Values from experiment

Experiments find that Al (273 K) has a resistivity of 2.52 μΩ cm. Experiments find that Cu0.879Au0.121 (70 wt% Cu, 293 K) has a resistivity of 7.25 μΩ cm. Experiment gives Pb (A1, 273 K) a resistivity of 18.8 μΩ cm. Experiment gives Pd (100 K) a resistivity of 2.634 μΩ cm. Experiments find that Cu (pure copper) has a resistivity of 1.67 μΩ cm. Experiments find that K (residual resistivity subtracted, 295 K) has a resistivity of 7.2 μΩ cm. Experiment gives Au (293 K) a resistivity of 2.24 μΩ cm. Experiments find that Gd (residual resistivity subtracted, 273 K) has a resistivity of 140 μΩ cm. Experiment gives Am (hexagonal close-packed, 298 K) a resistivity of 66.7 μΩ cm. Experiment gives Au (printed as conductivity, 298 K) a resistivity of 2.33 μΩ cm. Experiment gives Au0.1880Pd0.8120 (293 K) a resistivity of 21.49 μΩ cm. Experiments find that Ag (conductivity, low-frequency average, 298 K) has a resistivity of 1.62 μΩ cm. Experiments find that Mo (bulk) has a resistivity of 5.2 μΩ cm. Experiment gives Al (wire, 99.6% Al, 293 K) a resistivity of 2.8 μΩ cm. Experiment gives Pt0.8Ir0.2 (20 wt% Ir alloy) a resistivity of 35 μΩ cm. Experiments find that Cu (pure, 673 K) has a resistivity of 4.1 μΩ cm. Experiments find that Pt0.798Ir0.202 (annealed, composition converted from wt%, 273.15 K) has a resistivity of 31.9 μΩ cm. Experiments find that Cu0.58Ni0.42 (constantan, 60% Cu 40% Ni, 293 K) has a resistivity of 50 μΩ cm. Experiment gives In (printed as conductivity, 273 K) a resistivity of 8 μΩ cm. Experiment gives MoSi2 (tetragonal) a resistivity of 21 μΩ cm. Experiments find that NbN0.805 (44.6 at.% N, nitrided wire) has a resistivity of 65 μΩ cm. Experiment gives Pd (temperature-dependent part, residual resistivity subtracted, 90 K) a resistivity of 2.17 μΩ cm. Experiment gives Pd (195 K) a resistivity of 7.17 μΩ cm. Experiment gives Nb (293 K) a resistivity of 14.2 μΩ cm. Experiments find that Cu0.228Pd0.772 (15 wt% Cu, 293 K) has a resistivity of 36.99 μΩ cm. Experiment gives Ag (923 K) a resistivity of 5.5 μΩ cm. Experiment gives Ag (fcc, high purity, annealed at 400 C, 293 K) a resistivity of 1.59 μΩ cm. Experiments find that Ag (fcc, 293 K) has a resistivity of 1.633 μΩ cm. Experiment gives Ag (bulk) a resistivity of 1.61 μΩ cm. Experiments find that Pt0.910W0.090 (nominal 8.5 wt% W alloy) has a resistivity of 67 μΩ cm. Experiment gives Be (373 K) a resistivity of 6 μΩ cm. Experiment gives Cu (300 K) a resistivity of 1.725 μΩ cm.